[experimental] CdTe (direct gap at zone centre): pressure slope of the gap = 80 meV/GPa
[experimental] ZnO (P63mc, wurtzite, A valence band, 6 K): pressure slope of the gap = 24.7 meV/GPa
[experimental] InP (direct gap): pressure slope of the gap = 85 meV/GPa
[experimental] Si (amorphous): pressure slope of the gap = 2.5 meV/GPa
[experimental] InN (film, low temperature, photoluminescence): pressure slope of the gap = 27 meV/GPa
[experimental] Te (light polarized perpendicular to c, to 2 kbar, optical absorption edge): pressure slope of the gap = -280 meV/GPa
[experimental] GaN (direct): pressure slope of the gap = 42 meV/GPa
[experimental] ZnSe (direct E0 gap, linear coefficient): pressure slope of the gap = 70 meV/GPa